Laboratory data

formula	unit cell (experimental)
HoCeS3 (CeTmS3 type, monoclinic, angle is gamma)	a = 11.08 Å, b = 21.33 Å, c = 3.98 Å
TbB2 (P6/mmm, polycrystal, AlB2 type)	a = 3.29 Å, c = 3.878 Å
ErCo1.1Sn3.6 (cubic, approximate composition)	a = 13.528 Å
CdAl2Se4 (I-4, defect chalcopyrite, 298 K)	a = 5.747 Å, c = 10.68 Å
WOs (P42/mnm, σ)	a = 9.686 Å, c = 5.012 Å
LuVO4 (I41/amd, ZrSiO4 type)	a = 7 Å, c = 6.21 Å
SrZn2Fe16O27 (P63/mmc, W-type hexagonal ferrite)	a = 5.908 Å, c = 32.745 Å
LuBa2Cu3O7 (orthorhombic 123)	b = 3.886 Å
Nb2PC (MAX phase)	a = 3.28 Å, c = 11.5 Å
Ca2SiO4 (β, stabilised with B2O3)	a = 5.48 Å
Sr2EuMoO6 (rock-salt-ordered double perovskite)	a = 5.821 Å, b = 5.864 Å, c = 8.25 Å
LaKMn0.8Fe0.2MoO6 (polycrystal, orthorhombic double perovskite, 298 K)	a = 10.441 Å, b = 9.959 Å, c = 13.053 Å
BaMo6S8 (R-3, powder, Chevrel phase, rhombohedral, 295 K)	a = 9.297 Å, c = 11.773 Å
Th (bcc, high-temperature phase, stable 1360-1750 C)	a = 4.11 Å
Sb3Te4GaCl4 (monoclinic)	a = 14.451 Å, b = 4.196 Å, c = 12.899 Å
Ce (Fm-3m, α, fcc, phase stable below -150 C)	a = 4.85 Å
SrCO3 (oP20)	a = 5.11 Å
ThPb (tetragonal)	a = 4.545 Å, c = 5.644 Å
TiO2 (I41/amd, film, anatase, sol-gel, annealed at 573 K)	a = 3.795 Å, c = 9.566 Å
Lu0.275Rh0.725 (Fd-3m, C15, non-stoichiometric Laves phase)	a = 7.355 Å
PbYb0.5Nb0.5O3 (perovskite, monoclinic perovskite subcell, 298 K)	b = 4.107 Å
LuGaCuO4 (R-3m, (1,1)-type)	a = 3.443 Å
Nd3Cu4P4O2 (powder)	a = 3.964 Å, c = 26.551 Å
PuH2.15 (cubic, 300 K)	a = 5.358 Å
BaS3 (P-421m)	a = 6.871 Å, c = 4.168 Å
Tb2Rh3Sn5	a = 4.408 Å, b = 26.22 Å, c = 7.172 Å
La0.82Bi0.27Sc2.91(BO3)4 (R32, huntite-family, R32)	a = 9.828 Å, c = 7.989 Å
TiP2	c = 8.258 Å
Li3Sb (P63/mmc, DO18)	a = 4.71 Å, c = 8.33 Å
YCl3(H2O)6	a = 7.835 Å, b = 6.473 Å, c = 9.582 Å
PbZr0.46Ti0.54O3 (tetragonal)	a = 4.02 Å, c = 4.14 Å
CsMo2P3O13 (γ)	a = 6.342 Å, b = 9.676 Å, c = 10.035 Å